Values from experiment

GaAs (F-43m, sphalerite, density-of-states, light holes, 300 K) by measurement -> hole mass 0.076 m_e
GaSb (light holes) by measurement -> hole mass 0.04 m_e
SiC (hexagonal, density-of-states, 300 K) by measurement -> hole mass 1 m_e
ZnO (hexagonal (C6v), A band, along c) by measurement -> hole mass 0.59 m_e
Si (Fd-3m, diamond, density-of-states) by measurement -> hole mass 0.591 m_e
PbSe (Fm-3m, rock-salt, longitudinal) by measurement -> hole mass 0.06 m_e
Cu2O by measurement -> hole mass 0.7 m_e
InAs0.315Sb0.685 (polycrystal, 4.2e+16 carriers per cm³, n-type sample, heavy holes, 300 K) by measurement -> hole mass 0.5 m_e